Values from experiment

Measurements on Si (n-type, amorphous alloy contact, as-sputtered, with W35Zr65) yield a Schottky barrier for electrons of 0.54 eV.

By experiment, one obtains for Si (with Cr, 300 K) a Schottky barrier for electrons of 0.61 eV.

Measurements on GaAs (effective barrier, n-type, direct contact without SiN interlayer, with Er) yield a Schottky barrier for electrons of 0.73 eV.

Measurements on Al2O3 (film, passive or anodic film on its parent metal, in electrolyte, with Al) yield a Schottky barrier for electrons of 2 eV.

By experiment, one obtains for Si (n-type, with W) a Schottky barrier for electrons of 0.69 eV.

Measurements on GaAs (with Pt, 300 K) yield a Schottky barrier for electrons of 0.86 eV.

Measurements on ScN (film, ZrN/ScN multilayer, cross-plane transport, with ZrN) yield a Schottky barrier for electrons of 0.28 eV.

By experiment, one obtains for SiC (film, (0001) face, 1.5e+18 carriers per cm³, 6H, n-type epilayer, Si-face, as-deposited Ti/TiN/Pt contact, with Ti) a Schottky barrier for electrons of 0.74 eV.